Measured properties

| composition | unit cell, experimental |
|---|---|
| YbFe5.5Ga6.5 (I4/mmm, ThMn12 type) | a = 8.58 Å, c = 5.065 Å |
| NiMgSb (fluorite-derived cubic) | a = 6.048 Å |
| La (Fm-3m, polycrystal, fcc, 293 K) | a = 5.305 Å |
| NiSe1.25 (powder, monoclinic, distorted NiAs type, 293 K) | a = 6.224 Å, b = 3.635 Å |
| Mg4Al10Si2O23 (sapphirine) | a = 9.7 Å, b = 14.55 Å, c = 10.05 Å |
| Nb4C3 (R-3m, laitakarite type) | a = 3.14 Å, c = 30.1 Å |
| Ba8Ti3Ta4O24 (P63/mcm, 8H perovskite) | a = 10.031 Å, c = 18.869 Å |
| LiBH4 (orthorhombic, 298 K) | a = 7.194 Å |
| MgCl2 (R-3m, CdCl2 type) | a = 3.641 Å |
| Nd7O6(BO3)(PO4)2 (monoclinic) | c = 12.327 Å |
| Pu (Im-3m, ε, 803 K) | a = 3.64 Å |
| KH2PO4 (orthorhombic, 77 K) | a = 10.458 Å, b = 10.54 Å, c = 6.918 Å |